Values from experiment

formula, source, unit cell
"Zr (α, hP2, 298 K)", measured, "a = 3.232 Å, c = 5.148 Å"